{"formula": "BaCO3 (orthorhombic, 298 K)", "source": "measured", "formation enthalpy [kJ/mol]": -1217.5}
{"formula": "Ni(OH)2 (298 K)", "source": "measured", "formation enthalpy [kJ/mol]": -529.7}